Measured properties

According to lab measurements, Ti2AlN (MAX phase, hexagonal) has a Poisson's ratio of 0.18.